The valence and conduction bands of cesium tellurium iodide are separated by 1.5 eV. It takes around 1.2 eV to lift an electron across the band gap of CuTe₂I.